Values from experiment

Experiments find that Ni0.717Sb0.283 (polycrystal, for Ni, 873 to 1273 K) has an activation energy of diffusion of 14.7 kcal/mol.
Experiment gives Ni (for C) an activation energy of diffusion of 34.5 kcal/mol.
Experiment gives Al2O3 (R-3c, α, for O) an activation energy of diffusion of 188 kcal/mol.
Experiment gives PbSe (Fm-3m, rock-salt, doped with 0.5 mol% Bi2Se3, for Pb, 673 to 1073 K) an activation energy of diffusion of 37.1 kcal/mol.
Experiments find that Ti (Im-3m, β, for Cr, 1673 to 1923 K) has an activation energy of diffusion of 42.5 kcal/mol.
Experiments find that Co0.672Fe0.328 (polycrystal, bcc, ferromagnetic, for Co, 903 to 1153 K) has an activation energy of diffusion of 45.6 kcal/mol.
Experiments find that Fe (Im-3m, α (bcc), below 800 C, for C) has an activation energy of diffusion of 18.1 kcal/mol.
Experiment gives Ti (polycrystal, β, first of two Arrhenius terms, for Ni, 1198 to 1873 K) an activation energy of diffusion of 29.6 kcal/mol.
Experiments find that Fe (Im-3m, bcc (α), for C) has an activation energy of diffusion of 19.8 kcal/mol.
Experiment gives Fe (Im-3m, α (bcc), for Ni) an activation energy of diffusion of 59 kcal/mol.